Measured properties

Experiments find that Si (77 K) has a hole mobility of 1.1 m²/(V s).
Experiment gives Si (1e+15 carriers per cm³, p-type, approximate, read from graph, 298 K) a hole mobility of 0.045 m²/(V s).
Experiment gives Ge (intrinsic, 300 K) a hole mobility of 0.182 m²/(V s).
Experiments find that InAs (298 K) has a hole mobility of 0.04 m²/(V s).